Measured properties

When ZnGeP2 (in the basal plane) is measured, the electronic permittivity is 9.749.
When RbCl (Fm-3m, rocksalt, long-wavelength electronic) is measured, the electronic permittivity is 2.17.
Researchers measured LiCl and found that its electronic permittivity is 2.78.
When KBr is measured, the electronic permittivity is 2.34.